Measured properties

| compound | linear thermal expansion coefficient [10⁻⁶/K], measured |
|---|---|
| NH4H2PO4 (tetragonal, along a, 298 K) | 34 |
| CaSO4(H2O)2 (principal expansion coefficient, nearly parallel to chains, along principal axis 3) | 2 |
| C (amorphous, vitreous (glassy) carbon, heat-treated to 3000 C, density 1.42 g/cm3 with closed nanopores, 293 to 473 K) | 2.6 |
| KF | 30 |
| ZnO (P63mc, wurtzite, along a, 298 K) | 6.511 |
| SiO2 (crystalline, along c) | 7.97 |
| BeO (ceramic, sintered, 99.5% purity) | 6.4 |
| MgAl2O4 (ceramic, 298 to 1773 K) | 9.6 |
| ThO2 (300 to 771 K) | 8.7 |
| Mg2Al4Si5O18 (ceramic, cordierite) | 1.6 |
| CaCO3 (Pnma, aragonite, along obtuse bisector of optic axes, 313 K) | 17.19 |
| Zn2SiO4 (R-3, willemite, in the basal plane, 130 K) | -1.8 |
| Cu (hard-drawn) | 16.8 |
| KY(WO4)2 (along b, 100 K) | 1 |
| Lu2(WO4)3 (orthorhombic, along b, 293 to 1073 K) | -2.2 |
| Al2O3 (R-3c, corundum, mean coefficient on heating, labelled alpha-1000; bulk linear, not along one axis) | 8.6 |
| Mg1.40Fe0.60SiO4 (olivine, natural sample, along b, 293 to 973 K) | 12.8 |
| Y3Fe5O12 (polycrystal, 623 K) | 11 |
| BaB6 (cubic) | 6.84 |
| Cr0.65Mo0.35 (well-annealed alloy, provisional values, 500 K) | 7.8 |
| CaCO3 (R-3c, calcite, below 100 °C, along c) | 24 |
| CuGaSe2 (I-42d, chalcopyrite, along a, 300 to 670 K) | 13.1 |
| YC2 (293 to 1273 K) | 7 |
| Ti | 9.6 |
| Al (99.996% purity, 293 K) | 23 |
| Al (polycrystal, commercial purity, 99+% Al, annealed, 273 to 373 K) | 23.6 |
| Si3N4 (ceramic, hot isostatically pressed) | 3.2 |
| Ir (bulk value, 293 to 2173 K) | 7.9 |
| SiO2 (β2 tridymite, mean from 25 C, spans phase transitions, 298 to 1273 K) | 10.45 |
| AlPO4 (powder, low-cristobalite, along a) | 27.4 |
| Al6Si2O13 (mullite, sintered mullite, along a) | 3.9 |
| NaBr (cubic) | 41.8 |